Reported measurements

FePt3 (Pm-3m, Cu3Au type, from uniform susceptibility at Q = 0, for Fe) | lab-measured | effective paramagnetic moment 5.7 μB
YBa2Cu3O6.34 (tetragonal, average per Cu ion, for Cu) | lab-measured | effective paramagnetic moment 0.37 μB
K3CuF6 (for Cu) | lab-measured | effective paramagnetic moment 3.01 μB
Ni(NH4)2(SO4)2(H2O)6 (from Curie constant, for Ni) | lab-measured | effective paramagnetic moment 3.15 μB
KCuF3 (for Cu, 300 K) | lab-measured | effective paramagnetic moment 1.38 μB
CaRuO3 (perovskite, for Ru) | lab-measured | effective paramagnetic moment 3 μB
YbCl3 (apparent moment at room temperature, includes second-order contribution, for Yb, 298 K) | lab-measured | effective paramagnetic moment 4.47 μB
ReCl5 (from chi*T at the stated temperature, no Weiss correction, for Re, 302 K) | lab-measured | effective paramagnetic moment 1.88 μB
DyCo2B2 (for Dy) | lab-measured | effective paramagnetic moment 10.87 μB
NH4FeCl3 (fit above 80 K, for Fe) | lab-measured | effective paramagnetic moment 5.65 μB
TbCuGe2 (Cmcm, CeNiSi2 type, for Tb) | lab-measured | effective paramagnetic moment 10.4 μB
CoMn2O4 (quenched from 1250 C) | lab-measured | effective paramagnetic moment 5 μB
V5O9 (between Neel temperature and metal-insulator transition, for V) | lab-measured | effective paramagnetic moment 0.674 μB
CsPdF3 (for Pd, 82.3 K) | lab-measured | effective paramagnetic moment 1.04 μB
CaUF6 (for U) | lab-measured | effective paramagnetic moment 3.25 μB
GdFeO3 (Pnma, for Gd) | lab-measured | effective paramagnetic moment 8 μB
Pb0.92Mn0.08Te (Fm-3m, NaCl type, Curie-Weiss fit 300 to 650 K, for Mn) | lab-measured | effective paramagnetic moment 4.9 μB
CeS (for Ce) | lab-measured | effective paramagnetic moment 2.24 μB
NdNiSi2 (Cmcm, CeNiSi2 type, for Nd) | lab-measured | effective paramagnetic moment 3.57 μB
CeRh2Ge2 (I4/mmm, ThCr2Si2 type, for Ce) | lab-measured | effective paramagnetic moment 2.46 μB
MnBr2 (fit 70-180 K, for Mn) | lab-measured | effective paramagnetic moment 5.84 μB
EuPt2 (for Eu) | lab-measured | effective paramagnetic moment 7.9 μB
UFe2Al10 (YbFe2Al10 type, Curie-Weiss fit above 150 K, for U, along [100]) | lab-measured | effective paramagnetic moment 3.13 μB
UGe2 (ZrSi2 type, for U) | lab-measured | effective paramagnetic moment 3.03 μB
U3O8 (average per U atom, for U) | lab-measured | effective paramagnetic moment 1.39 μB
VCl2(H2O)2 (strongly temperature-dependent moment, for V, 290 K) | lab-measured | effective paramagnetic moment 3.24 μB
CrBr3 (vacancy-ordered CdI2 type, for Cr) | lab-measured | effective paramagnetic moment 3.85 μB
FeF2 (P42/mnm, rutile, Curie-Weiss fit above about 100 K, for Fe) | lab-measured | effective paramagnetic moment 5.56 μB
CrOF3 (for Cr) | lab-measured | effective paramagnetic moment 1.87 μB
NaCoF3 (for Co, 298 K) | lab-measured | effective paramagnetic moment 4.83 μB
Ti8O15 (per Ti atom, Curie-Weiss fit with temperature-independent term, above the transition up to 500 K, for Ti) | lab-measured | effective paramagnetic moment 0.494 μB
MnBr2(H2O)4 (for Mn) | lab-measured | effective paramagnetic moment 5.93 μB